According to lab measurements, Fe80.5B12Si7C0.5 (amorphous) has a saturation magnetisation of 1.6 T.
According to lab measurements, Ni (Fm-3m, fcc, 0 K) has a saturation magnetisation of 0.64 T.
According to lab measurements, Ni (293 K) has a saturation magnetisation of 0.61 T.
According to lab measurements, MnFe2O4 (Fd-3m, spinel, 293 K) has a saturation magnetisation of 0.5 T.
According to lab measurements, MnBi (extrapolated to 0 K, 0 K) has a saturation magnetisation of 0.85 T.
In the laboratory, Gd0.95Tb0.75Er1.3Al0.5Fe4.5O12 (Ia-3d, garnet) shows a saturation magnetisation of 0.018 T.
According to lab measurements, EuO (20 K) has a saturation magnetisation of 2.3 T.
In the laboratory, (MnO)63.5(Fe2O3)36.5 shows a saturation magnetisation of 0.32 T.
According to lab measurements, Mg0.45Mn0.78Fe1.77O4 (spinel, saturation flux density) has a saturation magnetisation of 0.36 T.
In the laboratory, Co0.4Fe0.6 shows a saturation magnetisation of 2.4 T.
In the laboratory, NdFe11Ti (tetragonal) shows a saturation magnetisation of 1.4 T.
In the laboratory, Fe3O4 (Fd-3m, film, inverse spinel, evaporated or sputtered, typical value) shows a saturation magnetisation of 0.5 T.